formula	elastic constant C11 (measured) [GPa]
KI (298 K)	27.55
NaCl	47.9